For LaFe4As12, the band gap is zero. Er2Fe3Si5 has a band gap of 0 eV. It is a metal.